Laboratory data

By experiment, one obtains for H2SO4 (mean S-OH, protonated O, H2SO4 tetrahedra, for S-O) a bond length of 1.537 Å.